{"formula": "Al", "source": "experimental", "melting point [K]": 933.3}
{"formula": "ZnTe", "source": "experimental", "melting point [K]": 1560}
{"formula": "DyCl3 (monoclinic)", "source": "experimental", "melting point [K]": 924}
{"formula": "Mo", "source": "experimental", "melting point [K]": 2891}
{"formula": "Ag (freezing point, IPTS-68 assigned value)", "source": "experimental", "melting point [K]": 1235.1}
{"formula": "Al (face-centered cubic)", "source": "experimental", "melting point [K]": 931}
{"formula": "AgBiS2 (α (schapbachite), cubic, congruent)", "source": "experimental", "melting point [K]": 1074}
{"formula": "Bi2O3", "source": "experimental", "melting point [K]": 1080}
{"formula": "Ne (Fm-3m, fcc)", "source": "experimental", "melting point [K]": 24.66}
{"formula": "LiYF4", "source": "experimental", "melting point [K]": 1092}
{"formula": "CS2 (tetragonal)", "source": "experimental", "melting point [K]": 161.3}
{"formula": "MgTi2O5 (anosovite)", "source": "experimental", "melting point [K]": 1930}
{"formula": "Fe (δ)", "source": "experimental", "melting point [K]": 1803}
{"formula": "Li4P2O7 (congruent)", "source": "experimental", "melting point [K]": 1158}
{"formula": "Tc2O7", "source": "experimental", "melting point [K]": 392}
{"formula": "AlP (F-43m, zincblende)", "source": "experimental", "melting point [K]": 2820}
{"formula": "GeTe (p-type, Bi-doped)", "source": "experimental", "melting point [K]": 998}
{"formula": "ClF5 (S I plastic cubic)", "source": "experimental", "melting point [K]": 181}
{"formula": "NaAlSi3O8 (high albite)", "source": "experimental", "melting point [K]": 1373}
{"formula": "KO2", "source": "experimental", "melting point [K]": 782}
{"formula": "AgCl (cubic)", "source": "experimental", "melting point [K]": 728}
{"formula": "Na2SO4 (I)", "source": "experimental", "melting point [K]": 1157}
{"formula": "NaNO2", "source": "experimental", "melting point [K]": 559.03}
{"formula": "Ti", "source": "experimental", "melting point [K]": 1942}